Measured properties

FeO (powder, wüstite, against α-Fe at 298 K; minor phase, uncertainty 0.20, for Fe, 298 K) was studied experimentally, and its isomer shift equals 0.94 mm/s.
Fe9O3(Si6O17)(OH)5 (P21/c, deerite, vs alpha-Fe; Fe2+ doublet with splitting 2.57; natural sample, minor Mg, Al, for Fe, 295 K) was studied experimentally, and its isomer shift equals 1.1 mm/s.
As measured, Na2H4TeO6 (against 125I/Cu, for Te) is found to have an isomer shift of -1.1 mm/s.
Mg2Sn (relative to alpha-Sn, for Sn, 298 K) was studied experimentally, and its isomer shift equals -0.3 mm/s.
FeBr3 (against metallic iron, for Fe, 78 K) was studied experimentally, and its isomer shift equals 0.55 mm/s.
As measured, Fe4Bi2O9 (powder, tetrahedral site, against sodium nitroprusside, for Fe, 298 K) is found to have an isomer shift of 0.44 mm/s.
As measured, K4Ru(CN)6 (relative to Ru metal, for Ru, 4.2 K) is found to have an isomer shift of -0.22 mm/s.
As measured, KFe3(SO4)2(OH)6 (jarosite, relative to metallic Fe, octahedral Fe3+ site, for Fe, 298 K) is found to have an isomer shift of 0.38 mm/s.
H4Fe(CN)6(H2SO4)5 (relative to metallic iron, for Fe, 300 K) was studied experimentally, and its isomer shift equals -0.14 mm/s.
PtMnSb (relative to SnO2 source, for Sb) was studied experimentally, and its isomer shift equals -7.5 mm/s.
SnS (relative to SnO2, for Sn) was studied experimentally, and its isomer shift equals 3.2 mm/s.
Cu (dilute 57Fe in Cu, against stainless steel, for Fe, 298 K) was studied experimentally, and its isomer shift equals 0.32 mm/s.
Nd5Fe2B6 (vs alpha-Fe, Fe 6c site, for Fe, 5 K) was studied experimentally, and its isomer shift equals 0.34 mm/s.
Fe0.632Ni0.343C0.025 (against alpha-Fe, middle-field component, for Fe) was studied experimentally, and its isomer shift equals 0.035 mm/s.
Ba7CuFe6F34 (C2/m, relative to metallic iron, site 1 (8j), for Fe, 300 K) was studied experimentally, and its isomer shift equals 0.44 mm/s.
Fe(BF4)2(H2O)6 (relative to iron metal, for Fe, 298 K) was studied experimentally, and its isomer shift equals 1.1 mm/s.